Laboratory data

Measurements on (Bi0.5Na0.5TiO3)0.94(BaTiO3)0.06 (at 1 kHz, 0.4 wt% CeO2 added) yield a static permittivity of 652.